Experimental results

[measured] PbTe (Fm-3m, NaCl structure, L-point valley, band-edge mass, longitudinal): electron mass = 0.21 m_e